| formula | Vickers hardness [kgf/mm²], measured |
|---|---|
| Co25Ni25Fe25Al7.5Cu17.5 (polycrystal, bulk nanocrystalline, mechanically alloyed and spark plasma sintered) | 454 |
| VC (fcc metal sublattice) | 2010 |
| WB (α, tetragonal) | 3700 |
| VC (film, 20 um diffusion layer on vanadised steel, surface hardness, 0.2 kgf load) | 2400 |
| Rh0.607Ni0.393 (HV 5, 300 K) | 275 |
| Cu5As2 (koutekite) | 147 |
| TaN | 1300 |
| WC (ceramic, binderless, 99.8% dense, 220 nm grains) | 2959 |
| Mg (polycrystal, hot extruded, microhardness) | 43 |
| MnS (alabandite, natural mineral, 100 g load) | 251 |
| Fe2B (film, boride layer grown on 1040 steel at 1320 K, 100 g load) | 1179.5 |
| RuS2 (Pa-3, laurite (pyrite type), 100 g load, natural mineral) | 1650 |
| Pu19Ru | 160 |
| Mo2C | 2000 |
| Zr0.92Ho0.08O1.96 (polycrystal, tetragonal, arc-melted, 50 g load, nominal composition) | 1650 |
| Si3N4 (ceramic) | 1100 |
| ZrO2 (ceramic, tough zirconia ceramic) | 1400 |
| ZrN (microhardness) | 1900 |
| B4C (approximate value) | 3700 |
| Gd3Ga5O12 (Ia-3d, (111) face, garnet, 0.5% Nd-doped) | 1300 |
| ZrB2 | 2230 |
| Cu (unreinforced matrix sample) | 65 |
| Au (film, soft unalloyed electrodeposit) | 65 |
| WC (hexagonal, load 50-1000 g) | 2100 |